Measured properties

composition & method & density [g/cm³] \\
\hline
As (amorphous, black (β), 293 K) & experiment & 4.7 \\
Ba(Sc0.5Nb0.5)O3 (perovskite-type) & experiment & 6.031 \\
KMgCl3(H2O)6 (carnallite, orthorhombic) & experiment & 1.6 \\
Ru (hexagonal) & experiment & 12.06 \\
BaO (Fm-3m, halite, calculated from molar volume) & experiment & 6.09 \\
SiC (whisker) & experiment & 3.19 \\
PbCl2 (cotunnite) & experiment & 5.84 \\
K3BAs2 (monoclinic, calculated from X-ray cell) & experiment & 2.464 \\